compound, source, refractive index
"CsI (film, approximate, infrared near 20 um)", measured, 1.7
"ZnMnFe3(PO4)3(OH)2(H2O)9 (Pbcm, at 589 nm, schoonerite, middle principal value)", measured, 1.652
KBr (IR window material), measured, 1.54
"Y3Al5O12 (Ia-3d, at 1064.2 nm, garnet)", measured, 1.818
"Ca2Ba(CO3)2F2 (Cmcm, at 589 nm, podlesnoite, least principal value)", measured, 1.5
"Ca(IO3)2 (P21/c, at 589 nm, lautarite, least principal value)", measured, 1.792
"CaF2 (at 404.6 nm, synthetic, 288 K)", measured, 1.4416
"ZrO2 (average index, visible light)", measured, 2.2
"MgNa2(SO4)2(H2O)4 (astrakanite, greatest principal value)", measured, 1.489
"Al2O3 (at 250 nm, sapphire)", measured, 1.84
"SiO2 (at 589 nm, quartz, single representative index of anisotropic mineral)", measured, 1.55
"ZnS (F-43m, at 486 nm, sphalerite, 286 K)", measured, 2.435